Experimental results

[measured] Be (elastic): Debye temperature = 1380 K
[measured] NaCl (Fm-3m, rock-salt, fit to heat capacity over a temperature range, not the 0 K limit, calorimetric): Debye temperature = 281 K
[measured] GdNi2 (Fd-3m, polycrystal, MgCu2 type, Debye plus linear term fitted above Curie point, calorimetric): Debye temperature = 245 K
[measured] ZnS (zinc blende, from elastic constants, elastic): Debye temperature = 329 K
[measured] Zr0.8B2 (P6/mmm, polycrystal, AlB2 type, arc-melted, not annealed, calorimetric): Debye temperature = 950 K
[measured] In: Debye temperature = 111 K
[measured] Cd (hexagonal): Debye temperature = 158 K
[measured] Hg (solid, for T near half the Debye temperature, calorimetric): Debye temperature = 100 K